Values from experiment

[measured] HfC (Fm-3m, ceramic, rock salt, 298 K): thermal conductivity = 20 W/(m K)
[measured] KI (83 K): thermal conductivity = 12.7 W/(m K)
[measured] Ag (purest grade, 293 K): thermal conductivity = 419 W/(m K)
[measured] SrSO4 (celestine, along c, 298 K): thermal conductivity = 1.9 W/(m K)
[measured] SiO2 (quartz, along c, 373.2 K): thermal conductivity = 8.25 W/(m K)
[measured] Fe: thermal conductivity = 73 W/(m K)
[measured] Mo (room temperature or 0-100 C mean): thermal conductivity = 145 W/(m K)
[measured] Mg (P63/mmc, hcp): thermal conductivity = 157.4 W/(m K)
[measured] Al2O3 (sapphire, along c, 80 K): thermal conductivity = 1100 W/(m K)
[measured] ZrN (473 K): thermal conductivity = 16.7 W/(m K)
[measured] Fe0.995Pt0.005Si2 (β, n-type, 755 K): thermal conductivity = 4.59 W/(m K)
[measured] CoF2 (rod axis 26 deg from c-axis, 80 K): thermal conductivity = 25 W/(m K)